Laboratory data

composition, source, unit cell
"NiH (β, fcc)", measured, a = 3.725 Å
"Ti4.2Zr0.2V68.0Pd0.4Cr20.2Ni7.0 (Im-3m, bcc, phase in two-phase alloy, composition semi-quantitative from EDS)", measured, a = 2.98 Å